When Cu2MnAl (Fm-3m, polycrystal, Heusler (Cu2MnAl type), melt-spun ribbon) is measured, the unit cell is a = 5.947 Å.